Values from experiment

## Gd2Fe14B
Lab-measured results
Curie temperature: 377 °C

## Fe2.44Ti0.56O4
Lab-measured results
Curie temperature: 170 °C

## MnSb (pyrrhotite type)
Lab-measured results
Curie temperature: 314 °C

## Sm0.7Zr0.3Fe10Si2 (I4/mmm, ThMn12 type, nominal composition)
Lab-measured results
Curie temperature: 312 °C

## Y3Fe5O12 (garnet)
Lab-measured results
Curie temperature: 290 °C

## Mn2Sb
Lab-measured results
Curie temperature: 275 °C